compound & method & standard entropy [cal/(mol K)] \\
\hline
Li2SiO3 (298 K) & experiment & 19.2 \\
Al2O3(H2O) (α, 298 K) & experiment & 16.83 \\
V2O4 (P21/c, monoclinic distorted rutile, 298.15 K) & experiment & 24.5 \\
NbC0.825 (S(298.15 K) - S(0 K), zero-point entropy not included, 298.15 K) & experiment & 7.87 \\
K2B8O13 (298 K) & experiment & 70.2 \\
CuSO4(H2O)3 (A, 298 K) & experiment & 53.1 \\
SnS2 (berndtite, 298 K) & experiment & 20.9 \\
Ba2TiO4 (298.16 K) & experiment & 47 \\
AlN (298 K) & experiment & 5 \\
Ce (γ, 298 K) & experiment & 16.6 \\
Re (298 K) & experiment & 8.73 \\
PuOCl (298 K) & experiment & 25.2 \\
NaAlSi3O8 (analbite, 298 K) & experiment & 54 \\
Ga2O3 (298 K) & experiment & 20.23 \\
Li2SO4 (298 K) & experiment & 27.5 \\
S (monoclinic, 298 K) & experiment & 7.8 \\
Au (298 K) & experiment & 11 \\
Li4SiO4 (298 K) & experiment & 29 \\
Fe5Si3 (298 K) & experiment & 50.1 \\
NiSO4(H2O)6 (green) & experiment & 79.391 \\
H3PO4 (298.16 K) & experiment & 26.41 \\
PbBr2 (298 K) & experiment & 38.6 \\
W5Si3 (298 K) & experiment & 59.1 \\
NaCl (298.15 K) & experiment & 17.24 \\